When Te (P3121, trigonal selenium, E, LO) is measured, the highest zone-centre phonon is 145 cm⁻¹.
When GaN (P63mc, wurtzite, E1(LO), low temperature) is measured, the highest zone-centre phonon is 744 cm⁻¹.
When CdIn2S4 (Fd-3m, spinel, Raman, A1g mode) is measured, the highest zone-centre phonon is 366 cm⁻¹.
Researchers measured CuGaSe2 (chalcopyrite, E mode) and found that its highest zone-centre phonon is 273 cm⁻¹.
Researchers measured Ge (Fd-3m, diamond, 298 K) and found that its highest zone-centre phonon is 300.7 cm⁻¹.
Researchers measured MnO2 (Fd-3m, film, λ (spinel), highest Raman-active mode; infrared modes not listed) and found that its highest zone-centre phonon is 647 cm⁻¹.
Researchers measured Na0.4K0.6TaO3 (LO4 mode, 10 K) and found that its highest zone-centre phonon is 849 cm⁻¹.
Researchers measured TiO2 (P42/mnm, rutile, B2g mode) and found that its highest zone-centre phonon is 826 cm⁻¹.
When KMnF3 (Pm-3m, cubic perovskite, LO, F1u mode) is measured, the highest zone-centre phonon is 483 cm⁻¹.
When Fe2.14Ti0.86O4 (Fd-3m, inverse spinel, A1g Raman mode) is measured, the highest zone-centre phonon is 654.3 cm⁻¹.
Researchers measured ZnO (P63mc, wurtzite, E1 LO) and found that its highest zone-centre phonon is 591 cm⁻¹.
When InN (P63mc, wurtzite, E1(LO), 300 K) is measured, the highest zone-centre phonon is 596 cm⁻¹.
Researchers measured TiO2 (P42/mnm, rutile, highest Raman-active mode; infrared modes not listed) and found that its highest zone-centre phonon is 826 cm⁻¹.
Researchers measured V2O5 (Ag and B2g Raman modes, V-O1 stretching; LO modes not listed, 77 K) and found that its highest zone-centre phonon is 992 cm⁻¹.
When AlN (P63mc, wurtzite, E1(LO), 300 K) is measured, the highest zone-centre phonon is 911 cm⁻¹.
When HfS3 (Bu diatomic S-S stretch) is measured, the highest zone-centre phonon is 525 cm⁻¹.
When SrTiO3 (Pm-3m, cubic perovskite, LO, F1u mode) is measured, the highest zone-centre phonon is 804 cm⁻¹.
Researchers measured NdVO4 (I41/amd, zircon, A1g, highest Raman-active mode, 298 K) and found that its highest zone-centre phonon is 871 cm⁻¹.
Researchers measured CaCO3 (R-3c, calcite, Eu LO mode) and found that its highest zone-centre phonon is 1549 cm⁻¹.
When CuInS2 (I-42d, chalcopyrite, B2 LO mode) is measured, the highest zone-centre phonon is 352 cm⁻¹.
Researchers measured CoF2 (P42/mnm, rutile, Eu LO) and found that its highest zone-centre phonon is 529 cm⁻¹.
Researchers measured Cu2O (Pn-3m, LO, infrared-active mode) and found that its highest zone-centre phonon is 662 cm⁻¹.
When CuGaS2 (I-42d, chalcopyrite, B2 LO mode) is measured, the highest zone-centre phonon is 401 cm⁻¹.
Researchers measured AlP (F-43m, zinc blende, LO, 300 K) and found that its highest zone-centre phonon is 501 cm⁻¹.